GeIrLa is a metal (E_g = 0 eV). Zr₃Ir has a forbidden gap of 0 eV. It is a metal.